{"formula": "Lu2O3 (4d5/2, for Lu)", "source": "experimental", "core-level binding energy [eV]": 198.9}